formula, source, magnetic order
"MnPt (P4/mmm, polycrystal, L1_0, chemically ordered)", measured, antiferromagnetic
"AgFe3(SO4)2(OH)6 (R-3m, jarosite, 120 degree q=0 type structure)", measured, antiferromagnetic
Ce0.8La0.2Ru2Si2 (incommensurate), measured, antiferromagnetic
NiCr1.5Fe0.5O4 (spinel), measured, ferrimagnetic
CeIn3 (cubic), measured, antiferromagnetic
MnAl (τ (f.c.t.)), measured, ferromagnetic
Zn0.5Cd0.5Cr2Se4 (helical), measured, antiferromagnetic
Th2Co17, measured, ferromagnetic
NiO (face-centred cubic), measured, antiferromagnetic
"Ca2RuO4 (Pbca, S-Pbca, A-centered, ambient pressure)", measured, antiferromagnetic
PbFe0.5Ta0.5O3 (powder), measured, antiferromagnetic
"MnNi (Fm-3m, γ)", measured, antiferromagnetic
"LaOFeAs (spin density wave, orthorhombic phase)", measured, antiferromagnetic
"Mn3NiN (Pm-3m, cubic)", measured, antiferromagnetic
La2MnCoO6 (perovskite), measured, ferromagnetic
"LaVO3 (monoclinic perovskite, canted)", measured, antiferromagnetic